By experiment, one obtains for Bi12TiO20 (sillenite) a band gap of 3.1 eV.
Measurements on InSb (195 K) yield a band gap of 0.19 eV.
By experiment, one obtains for Fe2O3 (α, hematite) a band gap of 2.1 eV.
By experiment, one obtains for SiC (P63mc, 4H, 300 K) a band gap of 3.23 eV.